Reported measurements

Q: What refractive index has been measured for BeAl2O4 (at 589 nm, chrysoberyl, natural alexandrite, Brazil, middle principal value)?
A: 1.7.

Task: give the experimental result for AlPO4 (at 2600 nm, in the basal plane, 298 K).
Answer: refractive index 1.5

Task: give the experimental result for ZnS (at 500 nm, β).
Answer: refractive index 2.4

Task: give the experimental result for C (diamond, type IIa, mean over 1-3.8 and 5.9-100 um).
Answer: refractive index 2.4

Task: give the experimental result for Mg(OH)2 (at 589 nm, hexagonal).
Answer: refractive index 1.6

Task: give the experimental result for Ga2O3.
Answer: refractive index 1.9

Task: give the experimental result for Ca2B5O8(OH)2Cl (at 589 nm, hilgardite, least principal value).
Answer: refractive index 1.6

Q: What refractive index has been measured for (NH4)2HPO4 (at 589 nm, anisotropic crystal)?
A: 1.5.